Reported measurements

## KCl (analysis with Debye-Hückel (Lidiard) corrections, for K)
Lab-measured results
vacancy migration energy: 0.76 eV

## NaCl (Fm-3m, NaCl structure, enthalpy, for Na)
Lab-measured results
vacancy migration energy: 0.69 eV

## Au (single vacancy)
Lab-measured results
vacancy migration energy: 0.83 eV

## Zn
Lab-measured results
vacancy migration energy: 0.4 eV

## KI (Fm-3m, NaCl structure, for I)
Lab-measured results
vacancy migration energy: 1.29 eV

## NiAl (Pm-3m, B2, effective migration enthalpy)
Lab-measured results
vacancy migration energy: 1.8 eV

## MgO (periclase, from Mg diffusion, extrinsic vacancies assumed, for Mg)
Lab-measured results
vacancy migration energy: 2.76 eV

## Si
Lab-measured results
vacancy migration energy: 0.45 eV